Reported measurements

Q: What unit cell has been measured for AlB12 (orthorhombic, 396 atoms per cell)?
A: a = 16.57 Å, b = 17.51 Å, c = 10.14 Å.

Q: What unit cell has been measured for LaYO3 (orthorhombic)?
A: a = 6.05 Å, b = 5.94 Å, c = 8.51 Å.